Measured properties

[lab-measured] VP2 (C2/m, As2Nb (Ge2Os) type, shortest, for V-V): bond length = 2.79 Å
[lab-measured] GaN (F-43m, zincblende, derived from measured lattice constant, for Ga-N): bond length = 1.953 Å
[lab-measured] K(H3O)(UO2)2(AsO4)2(H2O)6 (shortest bond, in uranyl group, for U-O): bond length = 1.7 Å
[lab-measured] FeSiO3 (orthoferrosilite (orthopyroxene), mean of 4 bonds, SiA site, for Si-O): bond length = 1.626 Å
[lab-measured] BaSO4 (before heating, for S-O): bond length = 1.475 Å
[lab-measured] La2O3 (P-3m1, for La-O): bond length = 2.3711 Å
[lab-measured] Pu (Fm-3m, δ, fcc, for Pu-Pu): bond length = 3.28 Å
[lab-measured] MnCl2(H2O)2 (longer Mn-Cl1 bond in octahedron, for Mn-Cl): bond length = 2.592 Å
[lab-measured] Tl2(Ba0.75Sr0.25)2Ca2Cu3O9.78 (I4/mmm, powder, Cu1-O1 in-plane, Tl site about 10% deficient, for Cu-O): bond length = 1.9231 Å
[lab-measured] TiO2 (rutile, for Ti-O): bond length = 1.94 Å
[lab-measured] BeLiP (P4/nmm, anti-PbFCl type, for Be-P): bond length = 2.24 Å
[lab-measured] CsBr (Pm-3m, CsCl type, for Cs-Br): bond length = 3.715 Å
[lab-measured] Mg3Ce2(NO3)12(H2O)24 (12 nitrate oxygens around Ce, for Ce-O): bond length = 2.64 Å
[lab-measured] Cu (Fm-3m, fcc, for Cu-Cu, 298 K): bond length = 2.56 Å
[lab-measured] NiAs2 (Pnnm, marcasite, four of the six metal-anion distances, for Ni-As): bond length = 2.4 Å
[lab-measured] CaO (lime, mean of distances under 3 A, for Ca-O): bond length = 2.4 Å
[lab-measured] Nb6Cl14 (Cmce, M(1)-M(2) metal-metal distance within flattened M6 octahedron, for Nb-Nb): bond length = 2.89 Å
[lab-measured] NiAs (NiAs type, for Ni-As): bond length = 2.428 Å
[lab-measured] K2Mo8O16 (Mo(1)-Mo(2), distorted clusters, for Mo-Mo): bond length = 2.837 Å
[lab-measured] LiNi0.45Co0.15Mn0.4O2 (R-3m, 3a site, average over mixed cations, for Mn-O): bond length = 1.9818 Å
[lab-measured] CaFeSi2O6 (hedenbergite (clinopyroxene), mean of 8 bonds, M2 site, for Ca-O): bond length = 2.511 Å
[lab-measured] LiAlSi2O6 (C2, α-spodumene, mean, for Si-O): bond length = 1.618 Å
[lab-measured] SiO2 (high quartz, for Si-O, 848 K): bond length = 1.62 Å
[lab-measured] Ag2CO3 (for Ag-O): bond length = 2.3 Å